compound	resistivity (measured) [μΩ cm]
Ga (orthorhombic, near room temperature, exact temperature unclear, along c)	55.5
Al0.9957Cu0.0043 (polycrystal, 300 K)	2.82
TiC0.988	52.5
Cu (annealed, 99.95% Cu, 733 K)	4.79